Laboratory data

[experimental] CaAl2(Al2Si2O10)(OH)2 (C2/c, at 589 nm, margarite, greatest principal value): refractive index = 1.648
[experimental] TlGa(SO4)2(H2O)12 (at 656.3 nm, alum): refractive index = 1.5035
[experimental] Na6K4(SO4)5 (at 589 nm, aphthitalite, along c): refractive index = 1.492
[experimental] Te (at 489 nm, in the basal plane): refractive index = 3.76